- Zn3(PO4)2 (α): monoclinic angle β (lab-measured) 105.13 °
- Na0.77CoO1.96 (O'3): monoclinic angle β (lab-measured) 111.28 °
- Na8Pb2(Si2Se6)2 (monoclinic): monoclinic angle β (lab-measured) 107.29 °
- LiYb(WO4)2 (monoclinic, wolframite-related): monoclinic angle β (lab-measured) 93.4 °
- Al9Fe2Si2 (monoclinic, pseudo-tetragonal): monoclinic angle β (lab-measured) 91 °
- K(UO2)2(SO4)(OH)3(H2O) (zippeite): monoclinic angle β (lab-measured) 104.1 °
- S (fibrous chain sulfur, monoclinic): monoclinic angle β (lab-measured) 113 °
- CaSO4(H2O)2 (gypsum, I2/a setting): monoclinic angle β (lab-measured) 118.6 °
- Cu8Bi12S22 (hodrushite, A2/m setting): monoclinic angle β (lab-measured) 92.15 °
- Rb3Cu8Se6: monoclinic angle β (lab-measured) 104.44 °
- Na2CO3 (natrite): monoclinic angle β (lab-measured) 101.32 °
- BaFe2TiSi2O9 (bafertisite): monoclinic angle β (lab-measured) 94 °
- MnCl2(H2O)4 (α, P21/n setting, 298 K): monoclinic angle β (lab-measured) 99.75 °
- Hg2ClO (terlinguaite): monoclinic angle β (lab-measured) 106 °
- HoNi2B2 (298 K): monoclinic angle β (lab-measured) 126.93 °
- NaNbO3 (P, monoclinic): monoclinic angle β (lab-measured) 89.94 °
- Al2Si2O5(OH)4(H2O)2 (endellite): monoclinic angle β (lab-measured) 99.7 °
- AsSbS3 (getchellite): monoclinic angle β (lab-measured) 116.2 °
- KNa2EuSi8O19(H2O)5 (AV-9): monoclinic angle β (lab-measured) 90.35 °
- TlGaGe3S8 (monoclinic): monoclinic angle β (lab-measured) 90.274 °
- LiV3O8 (powder): monoclinic angle β (lab-measured) 107 °
- CuMnO2 (crednerite): monoclinic angle β (lab-measured) 104.6 °
- Fe9MnTi10H17: monoclinic angle β (lab-measured) 97.1 °
- CuTb3.33Pb1.5Se7 (monoclinic): monoclinic angle β (lab-measured) 104.68 °